| formula | formation enthalpy [kJ/mol], measured |
|---|---|
| AgBiSe2 (298 K) | -94 |
| (Mg(OH)2)3MgCl2(H2O)8 (298 K) | -5890 |
| Mg3P2 (298 K) | -464 |
| GeO (298 K) | -262 |
| Mn3O4 (298 K) | -1390 |
| MnSO4 (298 K) | -1060 |
| SiO2 (298 K) | -872 |
| NaO2 (298 K) | -259 |
| B (amorphous, 298 K) | 4.4 |
| CeO2 (298 K) | -1090 |
| MgSO4 (298 K) | -1290 |
| FeSiO3 (ferrosilite, 298.15 K) | -1200 |
| PbSe (from cell data at 650-858 K, recalculated to 298.15 K, 298.15 K) | -95 |
| UO2SO4 (298.15 K) | -1850 |
| K2O2 (298 K) | -494 |
| MoS2 (hexagonal, 298 K) | -276 |
| PdO (298 K) | -116 |
| Mg2SiO4 (β, 298 K) | -2140 |
| Ba(ClO3)2(H2O) (298 K) | -1070 |
| FeS2 (pyrite, 298 K) | -178 |
| VO (face-centred, 298 K) | -431 |
| K2PtCl6 (Fm-3m, 298.15 K) | -1260 |
| PdO (298 K) | -113 |
| CaFe2O4 (298 K) | -1480 |
| ZnS (F-43m, sphalerite, 298.15 K) | -203 |
| PCl5 (P4/n, tetragonal, 298 K) | -463 |
| CoSe2 (from cell measurements at 343 to 431 K, 298.15 K) | -92 |
| Mn2SiO4 (Pnma, olivine, 298.15 K) | -1730 |
| HgS (β) | -54 |
| NaBO2 (298.15 K) | -977 |
| ThO2 | -1230 |
| NaO2 (298 K) | -260 |